Task: give the experimental result for NaCl (extrinsic, low-temperature range, for Na).
Answer: activation energy of diffusion 0.768 eV

Q: What activation energy of diffusion has been measured for InAs (for Ag, 873 to 1123 K)?
A: 0.259 eV.

Q: What activation energy of diffusion has been measured for Nb (Im-3m, bcc, from Snoek relaxation time, dilute interstitial solute, for C)?
A: 1.43 eV.

Task: give the experimental result for SiC (for Cr, 1973 to 2173 K).
Answer: activation energy of diffusion 4.8 eV

Task: give the experimental result for LiF (for F, 853 to 1103 K).
Answer: activation energy of diffusion 2.3 eV

Q: What activation energy of diffusion has been measured for Fe (δ, for P)?
A: 2.3828 eV.

Task: give the experimental result for Si (neutral-vacancy component of diffusivity, for Tl).
Answer: activation energy of diffusion 3.7 eV

Task: give the experimental result for Si (for He).
Answer: activation energy of diffusion 1.26 eV

Task: give the experimental result for Si (for S, 1373 to 1573 K).
Answer: activation energy of diffusion 2.2 eV

Task: give the experimental result for LiNbO3 (for Ni).
Answer: activation energy of diffusion 2.06 eV

Q: What activation energy of diffusion has been measured for KCl (for Tl, 730 to 1000 K)?
A: 1.3 eV.

Q: What activation energy of diffusion has been measured for Ti2CuH2.63 (orthorhombic (?), for H, 290 to 395 K)?
A: 0.29 eV.